{"formula": "Ga2Gd3 (incongruent)", "source": "experimental", "melting point [°C]": 1110}
{"formula": "PdCl2", "source": "experimental", "melting point [°C]": 678}
{"formula": "La2S3", "source": "experimental", "melting point [°C]": 2080}
{"formula": "NbB2 (hexagonal, approximate)", "source": "experimental", "melting point [°C]": 3000}
{"formula": "OsCl4", "source": "experimental", "melting point [°C]": 323}
{"formula": "KSn5Bi5Se13 (monoclinic, congruent)", "source": "experimental", "melting point [°C]": 672}
{"formula": "SiBr3I", "source": "experimental", "melting point [°C]": 14}
{"formula": "InI3", "source": "experimental", "melting point [°C]": 199}
{"formula": "Gd", "source": "experimental", "melting point [°C]": 1312}
{"formula": "ZnO (zincite)", "source": "experimental", "melting point [°C]": 1970}
{"formula": "CdI2", "source": "experimental", "melting point [°C]": 386}
{"formula": "Mn (99.99% Mn)", "source": "experimental", "melting point [°C]": 1244}